{"formula": "Al2O3 (ceramic, commercial AD-998 alumina, specific gravity 3.82, not fully dense)", "source": "experimental", "shear modulus [GPa]": 145}
{"formula": "Zn (maximum over directions, in the basal plane)", "source": "experimental", "shear modulus [GPa]": 48.7}
{"formula": "MnO (isotropic average, 500 K)", "source": "experimental", "shear modulus [GPa]": 64.4}
{"formula": "AgCl0.787Br0.213 (Fm-3m, rock salt, Hill average of single-crystal constants, 298 K)", "source": "experimental", "shear modulus [GPa]": 8.14}
{"formula": "CaMg(CO3)2 (dolomite, isotropic polycrystal average)", "source": "experimental", "shear modulus [GPa]": 49.7}
{"formula": "CaF2 (Fm-3m, fluorite)", "source": "experimental", "shear modulus [GPa]": 44.4}
{"formula": "NaCl (isotropic average from single-crystal constants, 300 K)", "source": "experimental", "shear modulus [GPa]": 14.71}
{"formula": "Se (amorphous, derived from measured elastic constants)", "source": "experimental", "shear modulus [GPa]": 3.69}
{"formula": "H2O (ice, 269 K)", "source": "experimental", "shear modulus [GPa]": 3.63}
{"formula": "NaI", "source": "experimental", "shear modulus [GPa]": 8.4}
{"formula": "Nb (annealed)", "source": "experimental", "shear modulus [GPa]": 38}
{"formula": "Mg1.86Fe0.14SiO4 (olivine, average from single crystal, 293 K)", "source": "experimental", "shear modulus [GPa]": 79.1}
{"formula": "Sn (polycrystal)", "source": "experimental", "shear modulus [GPa]": 16.52}
{"formula": "Hg2I2 (tetragonal, Hill average of single-crystal elastic constants, 298 K)", "source": "experimental", "shear modulus [GPa]": 5.74}
{"formula": "Sn", "source": "experimental", "shear modulus [GPa]": 17.2}
{"formula": "W (same in all crystal directions, 298 K)", "source": "experimental", "shear modulus [GPa]": 151.4}